Laboratory data

In the laboratory, Al0.999Mg0.001 (chemical interdiffusion, for Mg, 668 to 808 K) shows a diffusion prefactor D0 of 0.083 cm²/s. In the laboratory, Ag0.65Au0.35 (for Au, 903 to 1283 K) shows a diffusion prefactor D0 of 0.35 cm²/s.